compound & method & saturation magnetisation [T] \\
\hline
Y3Ga0.6In0.3Fe4.1O12 (Ia-3d, garnet, 293 K) & experiment & 0.093 \\
Ni (fcc) & experiment & 0.61 \\
Fe0.513Co0.487 (50 wt% Co, saturation induction) & experiment & 2.4 \\
Fe (Im-3m, bcc, extrapolated to 0 K, 0 K) & experiment & 2.2 \\
MnAs (293 K) & experiment & 0.79 \\
Co (approximate) & experiment & 1.8 \\
NiFe2O4 (298 K) & experiment & 0.3 \\
CrO2 (powder) & experiment & 0.5 \\